Laboratory data

Fe83P6B11 (amorphous, average over field distribution, for Fe, 300 K) by measurement -> hyperfine field 263 kOe
FeAsO4(H2O)2 (scorodite, Fe3+ site, for Fe, 4 K) by measurement -> hyperfine field 520 kOe
Fe35Ni34SnCr10B20 (amorphous, most probable field of distribution, for Sn, 77 K) by measurement -> hyperfine field 28 kOe
Fe3O4 (magnetite, octahedral site, Fe2+, for Fe, 77 K) by measurement -> hyperfine field 480 kOe
GdFeO3 (distorted perovskite, extrapolated to 0 K, for Fe, 0 K) by measurement -> hyperfine field 551 kOe
Fe2O3 (γ, for Fe, 300 K) by measurement -> hyperfine field 506 kOe
Ca0.7Y2.3Sn0.7Fe4.3O12 (garnet, octahedral a site, for Sn, 295 K) by measurement -> hyperfine field 94 kOe
Co0.99Pt0.01 (hexagonal, Au from 197Pt decay in Co source, field negative, for Au) by measurement -> hyperfine field 980 kOe
Rh2MnGe (Fm-3m, L2_1 Heusler, dilute Cd impurity at Ge site, for Cd, 0 K) by measurement -> hyperfine field 203 kOe
Fe3Si (Fm-3m, D0_3 (AlFe3 type), for Si, 1.4 K) by measurement -> hyperfine field 37 kOe
Cu2MnAl (Heusler, Al site, derived from 1.5 to 4.2 K specific heat combined with NMR data, for Al) by measurement -> hyperfine field 158 kOe
Ni (polycrystal, dilute 111Cd impurity in Ni, extrapolated to zero applied field, field opposite to magnetisation, for Cd, 298 K) by measurement -> hyperfine field 68.8 kOe
CuCr2S4 (at Sn probe atoms in the host, for Sn) by measurement -> hyperfine field 530 kOe
CrCl3 (for Cr, 0 K) by measurement -> hyperfine field 262.87 kOe
ErAl3 (hexagonal, lower-field Er site of two, extrapolated to 0 K, for Er, 0 K) by measurement -> hyperfine field 5100 kOe
HoFe2H2 (powder, Fe site with 1 H nearest neighbour, for Fe) by measurement -> hyperfine field 215 kOe
Fe4C (Fe4N type, cube-face Fe site; ordered regions in aged martensite, for Fe, 80 K) by measurement -> hyperfine field 280 kOe
Y0.9Ca0.1Fe0.9Sn0.1O3 (perovskite, transferred field at Sn, for Sn, 85 K) by measurement -> hyperfine field 170 kOe
EuSn (for Eu, 4.2 K) by measurement -> hyperfine field 222 kOe
FeSn (for Fe, 77 K) by measurement -> hyperfine field 160 kOe
Fe2CrAl (polycrystal, B2, average of distribution, including paramagnetic part, for Fe, 40 K) by measurement -> hyperfine field 138 kOe
Y2.9Ca0.2Fe4.9Sb0.1O12 (garnet, octahedral site, for Sb, 100 K) by measurement -> hyperfine field 267 kOe
Fe2O3 (γ (spinel), octahedral B site, for Fe, 298 K) by measurement -> hyperfine field 499 kOe
FeO(OH) (goethite, bulk goethite, for Fe, 77 K) by measurement -> hyperfine field 496 kOe
Fe3O4 (Fd-3m, magnetite, tetrahedral site, for Fe, 300 K) by measurement -> hyperfine field 493 kOe
Fe2B (second of two superimposed splittings, for Fe, 4.2 K) by measurement -> hyperfine field 252 kOe
CuFe2S3 (cubanite, for Fe, 80 K) by measurement -> hyperfine field 332 kOe
EuCd11 (for Eu, 0.83 K) by measurement -> hyperfine field 258 kOe
Yb6Fe23 (Fm-3m, Th6Mn23 type, b site, for Fe, 4.2 K) by measurement -> hyperfine field 355 kOe
EuFeO3 (orthorhombic perovskite, for Fe, 85 K) by measurement -> hyperfine field 555 kOe
FeOOH (β, for Fe, 77 K) by measurement -> hyperfine field 475 kOe
Co (at impurity nucleus in host metal, for Cu, 282 K) by measurement -> hyperfine field 157.5 kOe